{"formula": "Mg (298 K)", "source": "measured", "standard entropy [cal/(mol K)]": 7.8}
{"formula": "NaAlSiO4 (nepheline, 298 K)", "source": "measured", "standard entropy [cal/(mol K)]": 30}